Y5Tl3 | experimental | melting point 1470 °C
Rb2UCl6 | experimental | melting point 676 °C
TiN (ceramic) | experimental | melting point 3090 °C
FeS | experimental | melting point 1190 °C
Bi2O3 (δ (cubic fluorite)) | experimental | melting point 825 °C
U6Mn (incongruent, peritectic decomposition) | experimental | melting point 726 °C
RbF | experimental | melting point 793 °C
Al2O3 (R-3c, ceramic, α, ~99% pure) | experimental | melting point 2050 °C
HfC | experimental | melting point 3910 °C
Pb2MoO5 | experimental | melting point 950 °C
CaCl2(H2O)6 (hydrate loses water, 6 to 2) | experimental | melting point 30 °C
Tl2PdCl4 (incongruent) | experimental | melting point 359 °C
Ne (solid) | experimental | melting point -249 °C
AsI3 (R-3, trigonal, D0_5 type) | experimental | melting point 144 °C
Lu2Si2O7 (Ce-doped) | experimental | melting point 1900 °C
CaCl2(H2O)2 | experimental | melting point 176 °C
B12As2 | experimental | melting point 2030 °C
B5H9 | experimental | melting point -46 °C
InAs6S7Te3 (incongruent) | experimental | melting point 377 °C
CaAl4O7 (incongruent) | experimental | melting point 1790 °C
LaB6 | experimental | melting point 2770 °C
S (orthorhombic, rapidly heated, metastable melting) | experimental | melting point 113 °C
LaBr3 | experimental | melting point 783 °C
ZnSe | experimental | melting point 1500 °C
Li4SiO4 | experimental | melting point 1260 °C
CoSe (P63/mmc, NiAs type, congruent) | experimental | melting point 1060 °C
NaNO2 (Imm2) | experimental | melting point 284 °C
FeO (wuestite) | experimental | melting point 1370 °C
B12H16 | experimental | melting point 65 °C
WC (hexagonal) | experimental | melting point 2750 °C
RbBr | experimental | melting point 689 °C
Al (on freezing, in porcelain crucible, metal not fully pure) | experimental | melting point 657 °C